[lab-measured] InSb (F-43m, zincblende, low frequency): static permittivity = 17.9
[lab-measured] C (Fd-3m, diamond, 0 to 3 kHz, 300 K): static permittivity = 5.58
[lab-measured] PbTiO3 (film, epitaxial thin film on MgO): static permittivity = 97
[lab-measured] Ba3ZnTa2O9 (ceramic, complex perovskite, at microwave frequency): static permittivity = 28
[lab-measured] Pb0.4Ca0.6(Fe0.5Nb0.5)0.9Ti0.1O3 (ceramic, complex perovskite, at microwave frequency): static permittivity = 95
[lab-measured] SrTiO3 (ceramic, at 1 MHz, 298 K): static permittivity = 232
[lab-measured] Ba6Ti2Nb8O30 (approximate value, in the basal plane, 298 K): static permittivity = 190
[lab-measured] Bi12TiO20 (sillenite, at 1 kHz): static permittivity = 47
[lab-measured] BN (ceramic, 298 K): static permittivity = 4.2
[lab-measured] CdS (hexagonal, 6mm, along c): static permittivity = 10.33
[lab-measured] TbTiNbO6 (ceramic, at 7.58 GHz): static permittivity = 21
[lab-measured] SiC (P63mc, 6H, in the basal plane, 300 K): static permittivity = 9.66